Experiments find that TaSi2 (P6222, CrSi2 type, 298 K) has a formation enthalpy of -23.2 kcal/mol.
Experiments find that B2O3 (crystalline, 298.15 K) has a formation enthalpy of -304.6 kcal/mol.
Experiments find that Ta2N (298 K) has a formation enthalpy of -64.7 kcal/mol.
Experiments find that Co(CNS)2 (thiocyanate, 298 K) has a formation enthalpy of 24.2 kcal/mol.